Experimental results

Experiments find that Pb9Sb22S42 (P63, zinkenite, 100 g load) has a Vickers hardness of 185 kgf/mm². Experiments find that LaB6 has a Vickers hardness of 2770 kgf/mm². Experiment gives Bi2S3 (bismuthinite) a Vickers hardness of 107 kgf/mm². Experiments find that B4C (polycrystal) has a Vickers hardness of 4980 kgf/mm². Experiment gives Ag (film, electrodeposited coating, typical value) a Vickers hardness of 60 kgf/mm². Experiments find that BaTiO3 (film, plasma-sprayed coating, 0.1 kgf load, depends strongly on spraying conditions) has a Vickers hardness of 420 kgf/mm². Experiments find that SiC (CVD coating material, average of literature values) has a Vickers hardness of 2500 kgf/mm². Experiment gives Pt0.937W0.063 (annealed at 1200 C) a Vickers hardness of 158 kgf/mm². Experiment gives Cu (annealed bulk metal, 298 K) a Vickers hardness of 51 kgf/mm². Experiments find that CuSbS2 (chalcostibite, natural mineral, 100 g load) has a Vickers hardness of 276 kgf/mm². Experiments find that TiN (Fm-3m, NaCl type, load 30 kgf) has a Vickers hardness of 2450 kgf/mm². Experiments find that Ni35Cu15Al50 (polycrystal, β, melt-spun ribbon, 50 g load, 298 K) has a Vickers hardness of 430 kgf/mm².